Band gap
- VRe3: 0 eV
- W3Re: 0 eV
- ReSi1.75: 0.15 eV
- ReSi2: 0.13 eV